Values from experiment

By experiment, one obtains for Th (Im-3m, β, bcc, α-Fe type, high-temperature phase, above 1400 C, for Th-Th) a bond length of 3.6 Å.